compound, source, heat of adsorption [kJ/mol]
"Ni ((110) face, initial heat, low coverage, for C2H2, 300 K)", experimental, 190
MgO (for Xe), experimental, 16
"Fe ((111) face, initial heat, low coverage, for H2)", experimental, 88
"SiO2 (quartz column surface, trace coverage in He+O2, adsorbed species inferred, for NpO3)", experimental, 124
"SiO2 (amorphous, fused quartz column, single-atom coverage, from Monte Carlo fit, for Tl)", experimental, 158
"W (film, initial heat, dissociative, per N2, for N2, 298 K)", experimental, 397
"Fe (approximate value, for CO)", experimental, 180
"Fe (chemisorption, integral heat, approximate, for N2)", experimental, 150
"Cr2O3 (film, (001) face, partially dissociated at Cr cation sites, 345 K desorption peak, for H2O)", experimental, 121
"Ag (associative, for CO)", experimental, 27
"FeAsO4 (powder, but-1-ene, weak reversible adsorption, for C4H8)", experimental, 42
"Fe (film, molecular adsorption at 77-90 K, low exposure, approximate, for N2)", experimental, 21
"SiO2 (second-law, tracer amounts, for HTcO4)", experimental, 52
"SiO2 (silicalite (MFI), microporous pure-silica zeolite, zero loading, for Ar)", experimental, 16
"Ta (dissociative chemisorption, for N2)", experimental, 585
"W (initial heat of chemisorption, for C2H4)", experimental, 426
"W (film, initial heat, polycrystalline evaporated film, for CO)", experimental, 527
"Fe ((100) face, molecular N2 chemisorption, K-free surface, approximate, for N2)", experimental, 30
"Nb (standard enthalpy, third-law analysis assuming mobile adsorption, for Bk, 1722 K)", experimental, 388
"Pt ((110) face, initial heat, (1x2) reconstructed surface, for NO)", experimental, 164